{"formula": "Cl2 (solid)", "source": "experimental", "melting point [°C]": -102}
{"formula": "B2H6", "source": "experimental", "melting point [°C]": -164.9}
{"formula": "BaAl2Si2O8", "source": "experimental", "melting point [°C]": 1760}
{"formula": "Na2UO4", "source": "experimental", "melting point [°C]": 1635}
{"formula": "PdPb (incongruent, peritectic)", "source": "experimental", "melting point [°C]": 495}
{"formula": "Cu0.690Al0.267Ni0.032Ti0.011", "source": "experimental", "melting point [°C]": 1045}
{"formula": "RuB", "source": "experimental", "melting point [°C]": 1600}
{"formula": "P2O5", "source": "experimental", "melting point [°C]": 582}
{"formula": "Cr (whisker)", "source": "experimental", "melting point [°C]": 1890}
{"formula": "InI (orthorhombic)", "source": "experimental", "melting point [°C]": 364.4}
{"formula": "PuI3", "source": "experimental", "melting point [°C]": 780}
{"formula": "NiF2 (tetragonal)", "source": "experimental", "melting point [°C]": 1474}
{"formula": "Hf (approximate)", "source": "experimental", "melting point [°C]": 2222}
{"formula": "NH4Cr(SO4)2(H2O)12 (cubic alum, incongruent, melts in its water of crystallization)", "source": "experimental", "melting point [°C]": 94}
{"formula": "LiNO3", "source": "experimental", "melting point [°C]": 255}
{"formula": "MoB2", "source": "experimental", "melting point [°C]": 2375}
{"formula": "Pr6O11", "source": "experimental", "melting point [°C]": 2125}
{"formula": "Pr (β (bcc))", "source": "experimental", "melting point [°C]": 935}
{"formula": "WSi2", "source": "experimental", "melting point [°C]": 2180}
{"formula": "AlCl3 (under 2.5 atm)", "source": "experimental", "melting point [°C]": 192}
{"formula": "Zr (Im-3m, β (bcc))", "source": "experimental", "melting point [°C]": 1860}
{"formula": "PbO", "source": "experimental", "melting point [°C]": 879}
{"formula": "ThO2", "source": "experimental", "melting point [°C]": 3377}
{"formula": "NbBr5", "source": "experimental", "melting point [°C]": 267.5}